Mo6Se8 is a metallic conductor, and has no band gap.

HfMo2 has no band gap: it is a metal.